Laboratory data

[measured] Ni (heat of atomization at 25 C, 298 K): cohesive energy = 103 kcal/mol